{"formula": "TiPt (Pm-3m, β, B2, 1373 K)", "source": "experimental", "unit cell": "a = 3.172 Å"}